When CaMgSi2O6 (diopside, 298 K) is measured, the elastic constant C25 is 7 GPa.